Reported measurements

ZnO (film, degenerately Al-doped (2 wt% Al2O3 target), sputtered at 3.94 W/cm2, -86 V bias, Tauc plot from transmittance) by measurement -> optical gap 3.64 eV
Ag2In2SiS6 (100 K) by measurement -> optical gap 2.11 eV
InSb (direct, intrinsic, optical absorption edge, 300 K) by measurement -> optical gap 0.17 eV
ZnO (film, degenerately Al-doped, highly conductive, Burstein-Moss shifted, magnetron sputtered, optical transmission) by measurement -> optical gap 3.7 eV
ZnO (film, hexagonal, direct, pulsed laser deposited, annealed at 473 K, Tauc plot) by measurement -> optical gap 3.3 eV
WO3 (film, CVD film annealed at 450 C, crystallized, porous, spectroscopic ellipsometry) by measurement -> optical gap 3.06 eV
CeO2 (powder, direct-gap Tauc plot, UV-Vis diffuse reflectance) by measurement -> optical gap 3.2 eV
Si (indirect, absorption onset, 298 K) by measurement -> optical gap 1.1 eV